Experimental results

[measured] Sn (tetragonal, adiabatic, 298 K): elastic constant C33 = 87 GPa
[measured] Cd (P63/mmc, hcp): elastic constant C33 = 51.3 GPa